Band gap
- UPd2Sn: 0 eV
- Cs2PdBr6: 1.6 eV
- Pd: 0 eV
- Pd3Te: 0 eV